Values from experiment

## (NpO2)2SO4(H2O)6
Measured results
monoclinic angle β: 96 °

## (XeF)(Sb2F11)
Measured results
monoclinic angle β: 106 °

## CuCl2 (tolbachite)
Measured results
monoclinic angle β: 122 °

## Cu2Mg2(CO3)(OH)6(H2O)2 (callaghanite)
Measured results
monoclinic angle β: 107 °